Measured properties

formula & method & melting point [K] \\
\hline
ScB2 (P6/mmm, AlB2 type) & experiment & 2523 \\
RbF & experiment & 1068 \\